{"formula": "Fe3O4 (magnetite, green light)", "source": "lab-measured", "reflectance [%]": 21}
{"formula": "Pd9Te4 (P21/c, at 640 nm, telluropalladinite, polished section)", "source": "lab-measured", "reflectance [%]": 56.5}
{"formula": "Mg (at 9000 nm)", "source": "lab-measured", "reflectance [%]": 93}
{"formula": "Ni (at 620 nm)", "source": "lab-measured", "reflectance [%]": 65.3}
{"formula": "Cr1.5Fe0.2 (Pm-3m, at 700 nm, ferchromide)", "source": "lab-measured", "reflectance [%]": 63.2}
{"formula": "AgSbS2 (at 546 nm, miargyrite, in air, R2 (higher of two polarised values))", "source": "lab-measured", "reflectance [%]": 34.5}
{"formula": "KCl (at 61000 nm, sylvine)", "source": "lab-measured", "reflectance [%]": 80}
{"formula": "AgCN (at 83000 nm, residual-ray band)", "source": "lab-measured", "reflectance [%]": 32.4}
{"formula": "AgBr (at 23000 nm, residual-ray band)", "source": "lab-measured", "reflectance [%]": 12.9}
{"formula": "PbTe (at 589 nm, altaite)", "source": "lab-measured", "reflectance [%]": 67.5}
{"formula": "CaFe3Si2O8(OH) (at 580 nm, ilvaite, R2, maximum for polarised light)", "source": "lab-measured", "reflectance [%]": 9.8}
{"formula": "CuSe (P63/mmc, at 580 nm, klockmannite, R1, lower of the anisotropic pair)", "source": "lab-measured", "reflectance [%]": 14.4}
{"formula": "Ag3AsS3 (proustite, white light (3050 K source), relative to pyrite 54.5%, mean over orientations, 298 K)", "source": "lab-measured", "reflectance [%]": 26.4}
{"formula": "Ag (at 400 nm)", "source": "lab-measured", "reflectance [%]": 80}
{"formula": "CaWO4 (I41/a, at 546 nm, scheelite, polished mineral surface, in air)", "source": "lab-measured", "reflectance [%]": 10}
{"formula": "SiC (at 650 nm)", "source": "lab-measured", "reflectance [%]": 20}